Values from experiment

## In2O3 (film, Sn-doped, pulsed laser deposited)
Measured results
electron mobility: 42 cm²/(V s)

## Si (film, n-type, P-doped, partly amorphous polycrystalline film grown at 150 C, Hall, 298 K)
Measured results
electron mobility: 1.5 cm²/(V s)

## Ge (cubic, 300 K)
Measured results
electron mobility: 3800 cm²/(V s)

## SiC (4H, n-type, donor density 1e16 cm-3, in the basal plane)
Measured results
electron mobility: 800 cm²/(V s)

## GaN (film, n-type, Si-doped, carrier density of order 10^18 cm-3, 298 K)
Measured results
electron mobility: 220 cm²/(V s)

## Ge0.07GaN (P63mc, film, 5e+17 carriers per cm³, wurtzite, n-type, sputtered at 300 C and 120 W, N-deficient, Hall)
Measured results
electron mobility: 11 cm²/(V s)

## La2.22Ca0.775Te4 (polycrystal, 6.7e+20 carriers per cm³, Hall, 298 K)
Measured results
electron mobility: 3.3 cm²/(V s)

## SiC (hexagonal polytype, listed as wurtzite, 300 K)
Measured results
electron mobility: 400 cm²/(V s)

## C (graphite, in the basal plane)
Measured results
electron mobility: 20000 cm²/(V s)

## InP (film, 2e+14 carriers per cm³, nominally undoped, atmospheric pressure MOCVD, Hall, 77 K)
Measured results
electron mobility: 145000 cm²/(V s)

## Ge (high purity, n-type, 300 K)
Measured results
electron mobility: 4000 cm²/(V s)

## Au (298 K)
Measured results
electron mobility: 43 cm²/(V s)

## GaN (2.6e+18 carriers per cm³, n-type, Ge-doped, neutron-irradiated 25 h, Hall)
Measured results
electron mobility: 243 cm²/(V s)

## Si (in high-purity p-type, drift, 100 K)
Measured results
electron mobility: 10000 cm²/(V s)

## CdAs2 (5e+14 carriers per cm³, tetragonal, n-type, approximate, along c, Hall, 297 K)
Measured results
electron mobility: 400 cm²/(V s)

## GaN (film, 2e+17 carriers per cm³, ECR-MBE film on SiC, 298 K)
Measured results
electron mobility: 580 cm²/(V s)